Values from experiment

compound & method & resistivity [μΩ cm] \\
\hline
Fe75Si10B15 (amorphous, melt-spun wire) & experiment & 155 \\
VC0.77 (cubic, 298 K) & experiment & 136 \\
Fe0.311Ni0.689 (30 wt% Fe, 100 K) & experiment & 5.97 \\
Cd (P63/mmc, A3, along a, 298 K) & experiment & 6.54 \\